When Cu is measured, the thermal conductivity is 418.68 W/(m K).
When CdTe (80 K) is measured, the thermal conductivity is 44 W/(m K).